Experimental results

| composition | refractive index, measured |
|---|---|
| LiInS2 (at 10000 nm, as-grown, middle principal value) | 2.0666 |
| TlBr0.457I0.543 (at 10000 nm, KRS-5, smoothed tabulation, 298 K) | 2.3707 |
| ZnO (film, at 417 nm, c-axis textured sol-gel film, 298 K) | 2.35 |
| Ni (at 1000 nm, 298 K) | 2.781 |
| BeAl2O4 (at 750 nm, Cr-doped (alexandrite), along a) | 1.7367 |
| B2O3 (at 589 nm, hexagonal, only one index listed) | 1.648 |
| LiAlSiO4 (at 589 nm, α-eucryptite, synthetic, along c) | 1.587 |
| CaAl2Si2O8 (at 589 nm, hexagonal, synthetic, in the basal plane) | 1.585 |
| Ta2O5 (film, anodic oxide film) | 2.2 |
| KI (at 1770 nm, cubic) | 1.6313 |
| Na0.702Ca0.298Al1.298Si2.702O8 (at 589 nm, plagioclase (oligoclase), low-temperature, middle principal value) | 1.5479 |
| Na (at 10150 nm, bulk, measured behind NaCl) | 6.43 |
| ThB2O5 (at 589 nm, greatest principal value) | 1.823 |
| CaAl2Si3O10(H2O)3 (at 589 nm, scolecite, greatest principal value) | 1.523 |
| Ca5(PO4)3OH (at 589 nm, along c) | 1.644 |
| Cu2O | 3.041 |
| NaCaAlSi2O7 (at 589 nm, tetragonal, along c) | 1.575 |
| C (diamond, infrared ATR crystal) | 2.42 |
| BaSi2O5 (at 589 nm, sanbornite, least principal value) | 1.597 |
| Si (at 700 nm) | 3.92 |
| K3Cu3FeO2(SO4)4 (at 589 nm, greatest principal value) | 1.68 |
| Zn (at 366 nm) | 0.498 |
| Al2Si2O5(OH)4 (kaolin, mean index) | 1.57 |
| BeAl2O4 (at 589 nm, chrysoberyl, greatest principal value) | 1.755 |
| TiO2 (film, at 650 nm, substrate at 250 C) | 2.29 |
| NaCl (Fm-3m, at 10018.4 nm, rock salt, in air) | 1.4947 |
| MgFe4(SO4)6(OH)2(H2O)20 (at 589 nm, magnesiocopiapite, middle principal value) | 1.535 |
| (K2CO3)2(H2O)3 (at 589 nm, least principal value) | 1.474 |
| ZrO2 (film, at 550 nm, electron-beam evaporated) | 2.1 |
| Al2O3 | 1.78 |
| KAlSi3O8 (at 589 nm, orthoclase, middle principal value) | 1.525 |
| AgGaS2 (at 694 nm, in the basal plane, 293 K) | 2.52 |